Experiment gives ZnMg0.5Fe0.5Ti0.5Mn0.5O4 (spinel, Curie-Weiss fit 300-1300 K) a Curie-Weiss temperature of -110 K. Experiment gives NdNiSi2 (Cmcm, CeNiSi2 type) a Curie-Weiss temperature of 8 K. Experiments find that GdNi1.05Al0.95 (P-62m, Fe2P type) has a Curie-Weiss temperature of 53 K. Experiment gives CrSBr (along c) a Curie-Weiss temperature of 184 K. Experiments find that Dy (P63/mmc, hcp, in the basal plane) has a Curie-Weiss temperature of 169 K. Experiments find that Dy3Al2 has a Curie-Weiss temperature of 31 K. Experiments find that Na5Co3F14 (chiolite type) has a Curie-Weiss temperature of -110 K. Experiments find that FeF3 (rhombohedral) has a Curie-Weiss temperature of -610 K. Experiments find that BaVSi2O7 (I4/m, tetragonal, high-temperature fit with temperature-independent term, measured at 0.1 T) has a Curie-Weiss temperature of -9.2 K. Experiments find that UCo2Zn20 has a Curie-Weiss temperature of -63 K. Experiments find that XeMn2F14 has a Curie-Weiss temperature of -12 K. Experiments find that CePt2Sn2 has a Curie-Weiss temperature of -25 K. Experiments find that ZnCr2S4 (Fd-3m) has a Curie-Weiss temperature of 18 K. Experiments find that CsO2 (III) has a Curie-Weiss temperature of -28 K. Experiments find that CeZnSi (P6/mmm, AlB2 type) has a Curie-Weiss temperature of 12 K. Experiments find that NpSb2 (Cmce, LaSb2 type) has a Curie-Weiss temperature of -19 K. Experiments find that FeCO3 has a Curie-Weiss temperature of -14 K. Experiments find that HoMnO3 (orthorhombic) has a Curie-Weiss temperature of -23 K. Experiments find that (V0.6Ru0.4)0.99Fe0.01 (1% Fe dissolved in the alloy, Curie-Weiss fit after subtracting host susceptibility) has a Curie-Weiss temperature of -4 K. Experiments find that MnF2 (body-centred tetragonal) has a Curie-Weiss temperature of -82 K. Experiments find that Cr7S8 (fitted over 600-1200 K) has a Curie-Weiss temperature of -1240 K. Experiment gives Co2HfSn (Fm-3m, L2_1) a Curie-Weiss temperature of 420 K. Experiment gives CoSO4(NH4)2SO4(H2O)6 (Curie-Weiss fit to paramagnetic susceptibility) a Curie-Weiss temperature of -22 K. Experiment gives FeF2 a Curie-Weiss temperature of -120 K.